Measured properties

- Ge ((2-/-) transition, n-type, irradiated, for vacancy-O complex): defect level below the conduction band (measured) 0.281 eV
- Si (labelled D (electron trap), implanted impurity, for Sr): defect level below the conduction band (measured) 0.28 eV